Measured properties

When GdCo2 (crystalline compound) is measured, the Curie temperature is 409 K.

When Co0.7Ti0.3 (P63/mmc, MgNi2 type) is measured, the Curie temperature is 38 K.